Experimental results

Q: What refractive index has been measured for Al2O3 (film, epitaxial film, Al coordination 4 inferred, not corundum)?
A: 1.632.

Q: What refractive index has been measured for KAlSiO4 (at 589 nm, kalsilite, approximate value for mineral, along c)?
A: 1.535.

Q: What refractive index has been measured for KAl2(PO4)2(OH)(H2O)2 (at 589 nm, greatest principal value)?
A: 1.547.

Task: give the experimental result for CsI (rounded value).
Answer: refractive index 1.7

Q: What refractive index has been measured for CuO (at 589 nm, tenorite)?
A: 2.84.

Q: What refractive index has been measured for SmOF (at 589 nm, tetragonal, middle principal value)?
A: 1.78.

Q: What refractive index has been measured for Mn2Al4O3(SiO3)5 (at 589 nm, greatest principal value)?
A: 1.558.

Task: give the experimental result for MgF2 (at 589 nm, tetragonal, along c, 298 K).
Answer: refractive index 1.39

Task: give the experimental result for GeO2 (at 589 nm, quartz-like, greatest principal value).
Answer: refractive index 1.735

Q: What refractive index has been measured for SiO2 (C2/c, at 589 nm, coesite, mean index, natural mineral)?
A: 1.595.

Q: What refractive index has been measured for K6Gd4(SO4)9(H2O)8 (at 589 nm, least principal value)?
A: 1.54.

Q: What refractive index has been measured for In (at 1000 nm)?
A: 1.76.